Reported measurements

- ZnS (polycrystal, multispectral grade, vapor deposited, 773 K): thermal conductivity (experimental) 10 W/(m K)
- Al2O3 (sapphire, 298 K): thermal conductivity (experimental) 36.3 W/(m K)
- (Zr0.5Hf0.5)0.99Ta0.01NiSn (F-43m, half-Heusler, 298 K): thermal conductivity (experimental) 5.4 W/(m K)
- Al2O3 (293 K): thermal conductivity (experimental) 43.1 W/(m K)
- Mo2N (zero porosity, 293 K): thermal conductivity (experimental) 17.9 W/(m K)
- MgAg0.965Ni0.005Sb0.99 (polycrystal, p-type, total, approximate value, ball milled and hot pressed, 518 K): thermal conductivity (experimental) 1.1 W/(m K)
- ThC (NaCl type): thermal conductivity (experimental) 28.9 W/(m K)
- KMg3(AlSi3O10)(OH)2 (phlogopite, along c): thermal conductivity (experimental) 0.6694 W/(m K)
- KCl (lattice part, extrapolated to the melting point): thermal conductivity (experimental) 1.2 W/(m K)
- CeO2 (ceramic, bulk density 6.20 g/cm3, not fully dense, 422 K): thermal conductivity (experimental) 9 W/(m K)
- AlN (P63mc, ceramic, wurtzite, sintered substrate): thermal conductivity (experimental) 230 W/(m K)
- PbS (polycrystal, galena, 298 K): thermal conductivity (experimental) 2.28 W/(m K)
- Mg2SiO4 (forsterite, 293 K): thermal conductivity (experimental) 7.3 W/(m K)
- LaSc3(BO3)4 (undoped host): thermal conductivity (experimental) 3.52 W/(m K)
- Pd (fcc): thermal conductivity (experimental) 75.3 W/(m K)
- MgF2 (polycrystal, hot-pressed Irtran window material, 329 K): thermal conductivity (experimental) 14.6 W/(m K)
- H2O (ice): thermal conductivity (experimental) 2.31 W/(m K)
- MgO (ceramic, bulk density 3.21 g/cm3, 422 K): thermal conductivity (experimental) 27.7 W/(m K)
- TiO2 (rutile, along c, 366 K): thermal conductivity (experimental) 8.31 W/(m K)
- SiC (ceramic, hot-pressed, 98% SiC, zero porosity, 873 K): thermal conductivity (experimental) 55 W/(m K)
- Ge (diamond, 298 K): thermal conductivity (experimental) 59 W/(m K)
- Ge0.3Si0.7 (1.5e+20 carriers per cm³, n-type, P-doped, 973 K): thermal conductivity (experimental) 4 W/(m K)
- Ni (at 0 or 20 °C): thermal conductivity (experimental) 84 W/(m K)
- Ni0.889Cr0.111 (90 Ni, 10 Cr, taken as weight percent, 673 K): thermal conductivity (experimental) 24.6 W/(m K)
- C (graphite, pyrolytic graphite, in the basal plane, 300 K): thermal conductivity (experimental) 2000 W/(m K)
- Al (99% Al, 373 K): thermal conductivity (experimental) 206 W/(m K)
- Ge0.82Mn0.1Sb0.08Te (lattice part, nominal composition, 298 K): thermal conductivity (experimental) 1.15 W/(m K)
- TiO2 (ceramic, sintered, 373 K): thermal conductivity (experimental) 6.28 W/(m K)
- Nb0.2Ta0.8 (4.2 K): thermal conductivity (experimental) 4 W/(m K)
- Cu (RRR = 163, impurity-limited, zero field, 4.2 K): thermal conductivity (experimental) 950 W/(m K)
- U (273 to 373 K): thermal conductivity (experimental) 29.3 W/(m K)
- Al2O3 (sapphire, 293 K): thermal conductivity (experimental) 38.5 W/(m K)